Laboratory data

When AgBr (photoexcited carriers, impurity-limited, sample dependent, cyclotron resonance, 4.2 K) is measured, the electron mobility is 350000 cm²/(V s).

When InAs0.23Sb0.77 (film, 3e+16 carriers per cm³, p-doped layer, n-type conduction at 300 K, on InSb buffer, Hall, 300 K) is measured, the electron mobility is 36000 cm²/(V s).

When In0.53Ga0.47As (F-43m, zinc blende, 300 K) is measured, the electron mobility is 14000 cm²/(V s).

Researchers measured GaAs (n-type, ND 4.3e13, NA 2.5e13 cm-3, 77 K) and found that its electron mobility is 180000 cm²/(V s).

Researchers measured InAs (F-43m, zincblende, donor density about 1e15 cm-3, 300 K) and found that its electron mobility is 30000 cm²/(V s).

When AlP (sphalerite, 298 K) is measured, the electron mobility is 80 cm²/(V s).

When Tl6SeI4 is measured, the electron mobility is 112 cm²/(V s).

Researchers measured C (film, graphene, n-type, MBE from C60 on Si-face 4H-SiC, sheet density 9e12 cm-2, in the basal plane, Hall, 298 K) and found that its electron mobility is 235 cm²/(V s).